Experimental results

compound, source, melting point [K]
"MnCl2 (R-3m, CdCl2 type)", experimental, 923
"UN (Fm-3m, NaCl type)", experimental, 3120
NH4Fe(SO4)2(H2O)12, experimental, 313
Nd2O3, experimental, 2590
Os, experimental, 3320
InCl2 (orthorhombic), experimental, 508
(Fe0.6Ni0.4)3(V0.96Ti0.04), experimental, 1670
GeO2 (I), experimental, 1390
Sm (bcc), experimental, 1350
"InAs (F-43m, zincblende)", experimental, 1220
NbB2, experimental, 3170
I2, experimental, 387
(NaOH)2(H2O)7, experimental, 289
BaF2, experimental, 1620
"ZrN (Fm-3m, rock-salt)", experimental, 3250
YB4 (congruent), experimental, 2880
Ac, experimental, 1320
Ne (cubic), experimental, 25
K2CO3, experimental, 1170
Mn4Si7, experimental, 1430
"PtSb2 (Pa-3, cubic)", experimental, 1500
GaTe, experimental, 1110
Bi (approximate), experimental, 545
LiBH4, experimental, 550